Reported measurements

Researchers measured MoAl7 (monoclinic) and found that its monoclinic angle β is 95 °. When Dy(OH)WO4 (monoclinic, approximate, common to Dy and Ho compounds) is measured, the monoclinic angle β is 114.7 °. When Na2Mn5FeAl(PO4)6 (bobfergusonite, monoclinic) is measured, the monoclinic angle β is 97.21 °. Researchers measured KNa2YSi8O19(H2O)5 (monteregianite-(Y)) and found that its monoclinic angle β is 93.85 °. When BrF4Sb2F11 (monoclinic) is measured, the monoclinic angle β is 90.6 °. Researchers measured SrB6O9(OH)2(H2O)3 (tunellite) and found that its monoclinic angle β is 114.03 °. When Li6Tb2O7 is measured, the monoclinic angle β is 109.67 °. Researchers measured LiAsO3 and found that its monoclinic angle β is 110.53 °.